Values from experiment

CdIn2Te4 (incongruent) by measurement -> melting point 785 °C
Si (rounded to nearest 10 C) by measurement -> melting point 1410 °C
CsCuZnS2 by measurement -> melting point 985 °C
LaNbO4 (fergusonite) by measurement -> melting point 1650 °C
Pr2(MoO4)3 (tetragonal) by measurement -> melting point 1030 °C
K4Pb6(AsO4)4(SO4)2 (hexagonal) by measurement -> melting point 915 °C
ZrCo2 (Fd-3m, MgCu2 type (C15)) by measurement -> melting point 1560 °C
K2PbCl4 (incongruent) by measurement -> melting point 493 °C
Dy(NO3)3(H2O)5 (melts in its own water of crystallisation) by measurement -> melting point 88.6 °C
K by measurement -> melting point 63 °C
Bi2Ni3S2 (parkerite) by measurement -> melting point 686 °C
K2NbCl5 (β) by measurement -> melting point 718 °C